Experimental results

According to lab measurements, CdS (film, chemical bath deposited, mixed cubic and hexagonal phases, varies with film thickness, Tauc plot) has an optical gap of 2.4 eV.

In the laboratory, CdS (film, chemical bath deposited, vacuum annealed at 450 C) shows an optical gap of 2.4 eV.